Measured properties

Q: What unit cell has been measured for Yb5Ga2Sb6 (orthorhombic)?
A: c = 4.402 Å.

Task: give the experimental result for CoSO4 (powder, high-temperature orthorhombic, 298 K).
Answer: unit cell a = 4.738 Å, b = 8.603 Å, c = 6.699 Å

Task: give the experimental result for TiP2O7 (K6_1 type).
Answer: unit cell a = 7.82 Å

Task: give the experimental result for Pb3Zn3TeO6(PO4)2 (kuksite).
Answer: unit cell c = 5.19 Å